Values from experiment

| composition | unit cell, lab-measured |
|---|---|
| LuB6 (Pm-3m, CaB6 type) | a = 4.11 Å |